Experimental results

composition, source, standard entropy [J/(mol K)]
"Fe (α, 298 K)", measured, 27.28
"Na (bcc, 298 K)", measured, 51.3
Nd2WO6, measured, 221
Ag9GaSe6 (298 K), measured, 742.9
MnCl2(H2O) (298 K), measured, 174.1
CuAlO2 (298 K), measured, 67
Tl2O3 (298 K), measured, 137.3
MgBr2 (298.15 K), measured, 123
Cu2S (298.15 K), measured, 116.15
NbC0.7 (298 K), measured, 31.9
"NbO (cubic, 298 K)", measured, 48
LaCl3(H2O)7 (triclinic), measured, 463
Cr23C6 (298 K), measured, 609.44
"B (crystalline, 298 K)", measured, 5.85
"CaCO3 (marble (calcite), 298 K)", measured, 92.9
"NaAl3Si3O10(OH)2 (paragonite, 298 K)", measured, 276.83